Experiments find that LaBr3 (Ce-doped scintillator) has a band gap of 5.9 eV.
Experiment gives Sb2S3 (Pnma, orthorhombic, direct, 298 K) a band gap of 1.72 eV.
Experiment gives GaN (average over anisotropy, 300 K) a band gap of 3.4 eV.
Experiment gives CdS (direct, 300 K) a band gap of 2.38 eV.